Reported measurements

Task: give the experimental result for LiAlSi2O6 (C2/m, spodumene).
Answer: density 3150 kg/m³

Q: What density has been measured for Al (fcc, solid at the melting point)?
A: 2550 kg/m³.

Q: What density has been measured for Pb (polycrystal, rolled)?
A: 11400 kg/m³.

Q: What density has been measured for GaAs?
A: 5370 kg/m³.

Task: give the experimental result for BN (cubic).
Answer: density 3430 kg/m³

Q: What density has been measured for NiAs (P63/mmc, niccolite)?
A: 7780 kg/m³.

Task: give the experimental result for (ZrO2)0.8448(Y2O3)0.1552 (cubic, 293 K).
Answer: density 5868 kg/m³

Task: give the experimental result for Cu (very pure, 293 K).
Answer: density 8930 kg/m³

Task: give the experimental result for Ca (400 K).
Answer: density 1539 kg/m³

Task: give the experimental result for ZrO2 (P42/nmc, tetragonal, calculated from lattice parameters, 1425 K).
Answer: density 5849 kg/m³

Q: What density has been measured for Co?
A: 8746 kg/m³.

Task: give the experimental result for SnS (298 K).
Answer: density 5220 kg/m³